Gd2Fe14B (tetragonal) by measurement -> unit cell a = 8.74 Å
B12P (rhombohedral) by measurement -> unit cell a = 5.97 Å, c = 11.94 Å
ErCo4B (P6/mmm, CeCo4B type, 298 K) by measurement -> unit cell a = 4.968 Å
TbH0.20 (1000 K) by measurement -> unit cell a = 3.657 Å, c = 5.795 Å
Bi2Sr2CaCu2O8 (Bi-2212) by measurement -> unit cell a = 5.414 Å, b = 5.418 Å, c = 30.89 Å
LaAlO3 (perovskite, pseudocubic lattice parameter) by measurement -> unit cell a = 3.793 Å
Pt3Al (Pm-3m, L1_2) by measurement -> unit cell a = 3.877 Å
Na2Np2O7 (orthorhombic) by measurement -> unit cell a = 3.91 Å, b = 6.77 Å, c = 17.11 Å
Fe2Cr0.97Mn0.03Al (powder, B2 type, disordered, Heusler-type cell, twice the B2 cell edge, 298 K) by measurement -> unit cell a = 5.841 Å
YFe11Ti (I4/mmm, ThMn12 type) by measurement -> unit cell a = 8.503 Å, c = 4.795 Å
NaAlSiO4 (nepheline (hexagonal)) by measurement -> unit cell a = 9.98 Å, c = 8.44 Å
Ba2SiS4 (orthorhombic) by measurement -> unit cell a = 8.84 Å
HfS3 (ZrSe3 type, variant A) by measurement -> unit cell a = 5.092 Å, b = 3.595 Å, c = 8.967 Å
Ba0.5Sr1.5K0.5Na0.5Nb5O15 (ceramic, tetragonal tungsten bronze) by measurement -> unit cell a = 12.434 Å, c = 3.942 Å
Ba(Na0.25Ta0.75)O3 (Pm-3m, perovskite) by measurement -> unit cell a = 4.137 Å
ZrGeTe4 (orthorhombic, 113 K) by measurement -> unit cell a = 3.976 Å, b = 15.876 Å, c = 10.948 Å
Ni3Ta (polycrystal, tetragonal, phase within multiphase Ni-Al-Ta alloy, dissolves about 2-3 at.% Al) by measurement -> unit cell a = 3.619 Å
YbF2 (Fm-3m, CaF2 type) by measurement -> unit cell a = 5.599 Å
BeF2 (tetragonal, similar to β-cristobalite) by measurement -> unit cell a = 6.6 Å, c = 6.74 Å
W (Im-3m, bcc) by measurement -> unit cell a = 3.163 Å
TaC0.99 (Fm-3m, B1) by measurement -> unit cell a = 4.456 Å
(NH4)9H(P3O10)2(H2O)2 by measurement -> unit cell a = 22.71 Å, b = 6.98 Å, c = 18.86 Å
CaTh(PO4)2 (powder, brabantite (monazite type), natural mineral, heated to 900 °C) by measurement -> unit cell a = 6.718 Å, b = 6.916 Å, c = 6.442 Å
La0.35Pr0.35Ca0.3MnO3 (film, tetragonally distorted perovskite, perovskite subcell (a/2), strained 60 nm film on LaAlO3) by measurement -> unit cell a = 3.846 Å
MnO (Fm-3m, powder, rock salt, paramagnetic state, 293 K) by measurement -> unit cell a = 4.43 Å
Cs2SnP2Se6 (monoclinic) by measurement -> unit cell a = 10.116 Å, b = 12.787 Å, c = 11.083 Å
TiS2 (P-3m1, CdI2 type) by measurement -> unit cell a = 3.405 Å, c = 5.687 Å
Ti (αTi (hexagonal)) by measurement -> unit cell a = 2.956 Å, c = 4.693 Å
Sm3CrS6 (orthorhombic) by measurement -> unit cell a = 13.37 Å, b = 16.66 Å, c = 4.1 Å
Cs3V2Cl9 (P63/mmc, powder, Cs3Cr2Cl9 type) by measurement -> unit cell a = 7.24 Å, c = 17.95 Å
GeSe0.6Te0.4 (hexagonal, 421 K) by measurement -> unit cell a = 3.86 Å, c = 15.86 Å
Y2Co13SiB by measurement -> unit cell a = 8.579 Å, c = 11.629 Å